For Ba0.6Sr0.4TiO3, E_g = 3.1 eV. Ti₃Co is a metal (E_g = 0 eV).